[measured] PbO (orthorhombic): melting point = 886 °C
[measured] Mn11Si19 (incongruent): melting point = 1150 °C
[measured] Sn (ITS-90 scale): melting point = 232 °C
[measured] Cd(NO3)2(H2O)4 (orthorhombic): melting point = 59 °C
[measured] BeCl2 (reported values disagree): melting point = 416 °C
[measured] CdBr2: melting point = 565 °C
[measured] Co: melting point = 1480 °C
[measured] Ag7SiS5Br: melting point = 891 °C
[measured] Ag1.2Sn0.9Sb3S6 (congruent): melting point = 433 °C
[measured] RbCd5Cl11 (incongruent): melting point = 425 °C
[measured] Li2BeF4 (66.7 LiF-33.3 BeF2 mol% salt, 7Li): melting point = 459 °C
[measured] GeCl4: melting point = -50 °C
[measured] Hg (solid): melting point = -39 °C
[measured] BaO: melting point = 2010 °C
[measured] S (orthorhombic): melting point = 112 °C
[measured] Np (γ): melting point = 639 °C
[measured] NO (solid, triple point): melting point = -164 °C
[measured] Co2Ge (hexagonal): melting point = 1200 °C
[measured] Ce2S3 (I-43d, γ, Th3P4-defect structure): melting point = 1870 °C
[measured] V2C (hexagonal): melting point = 2170 °C
[measured] Cr3C2 (orthorhombic): melting point = 1870 °C
[measured] (HClO4)2(H2O)7 (solid): melting point = -41 °C
[measured] Mn3C: melting point = 1240 °C
[measured] Ga2Se3 (congruent): melting point = 1010 °C
[measured] Rh (fcc): melting point = 1960 °C
[measured] Mo3Ge (β-W type, incongruent, peritectic): melting point = 1750 °C
[measured] GaCl2OH: melting point = 120 °C
[measured] GaP (F-43m, zincblende, under 32 atm vapour pressure): melting point = 1460 °C
[measured] LiNbO3 (congruent melt, Li/Nb = 0.946): melting point = 1260 °C
[measured] GaCl3 (P-1): melting point = 78 °C
[measured] TiAl (γ, tetragonal): melting point = 1460 °C
[measured] BaAl2Si2O8 (celsian): melting point = 1720 °C